composition, source, Néel temperature [K]
Er2Ti2O7 (pyrochlore), measured, 1.17
"NpFeGa5 (P4/mmm, HoCoGa5 type, upper of two successive transitions)", measured, 118
"YBa2Cu3O6 (approximate, Cu(2) plane sites)", measured, 400
Cr0.981Al0.019, measured, 310
"MgV2O4 (Fd-3m, spinel)", measured, 45
NdBaMn2O6 (A-site ordered double perovskite), measured, 235
"NiMn (P4/mmm, L1_0)", measured, 1070
K2MnF4, measured, 42.14
CoCl2, measured, 25
GdCo4B4, measured, 2.48
"EuPt4Ge12 (Im-3, filled skutterudite)", measured, 1.7
TbO2 (face-centered cubic), measured, 3
HoMnO3 (hexagonal), measured, 75
Cu2MnSb, measured, 38
"YCr0.65Fe0.35O3 (canted, weak ferromagnet)", measured, 240
"Tb2O2Bi (pristine, no excess oxygen)", measured, 11.1
"LaFeAsO (ZrCuSiAs type, coincident tetragonal-orthorhombic transition)", measured, 138
CuCl2(H2O)2 (orthorhombic), measured, 4.36
Tb0.6Y0.4, measured, 169
GeV4S8, measured, 18
Nb2Mn4O9 (corundum type), measured, 110
TbH2 (upper limit of incommensurate intermediate phase), measured, 19
"Er (P63/mmc, hcp, paramagnetic to c-axis modulated)", measured, 85
CoGeO3, measured, 41
"Au2Mn (polycrystal, approximate, helical order)", measured, 370
NH4FePO4(H2O) (Pmn21), measured, 26
"La2CuO4 (approximate maximum, very sensitive to oxygen content)", measured, 300
"YbAlO3 (Pnma, orthorhombic)", measured, 0.8
"Ce2RhIn8 (P4/mmm, Ho2CoGa8 type)", measured, 2.8
"PrNiO3 (first-order, coincides with metal-insulator transition)", measured, 130
"LaMnO3 (perovskite, approximate)", measured, 140
Pr6Fe13Si (I4/mcm), measured, 385